Laboratory data

K2FeF5 (Pna21, mean to bridging F, for Fe-F) | experimental | bond length 2.02 Å
Cs2LuNb6Cl17O (mean, inner Cl ligand, for Nb-Cl) | experimental | bond length 2.465 Å
Cd(HSO4)2(H2SO4)2 (mean S-OH (protonated O) in H2SO4 groups, for S-O) | experimental | bond length 1.521 Å
PbO (P4/nmm, red, tetragonal, for Pb-O) | experimental | bond length 2.33 Å
Gd2Br2C2 (monoclinic, within C2 unit, for C-C) | experimental | bond length 1.27 Å
Ca2B6O11(H2O)5 (colemanite, phase I, hydroxyl O(6)-H(63), for O-H, 296 K) | experimental | bond length 1.01 Å
NbH2 (for Nb-H) | experimental | bond length 1.98 Å
Al0.45Ga0.55N (film, wurtzite, for Ga-N) | experimental | bond length 1.9528 Å